Q: What refractive index has been measured for LiNbO3 (at 632.8 nm, doped with 5 mol% MgO, Li/Nb = 0.97, in the basal plane)?
A: 2.2816.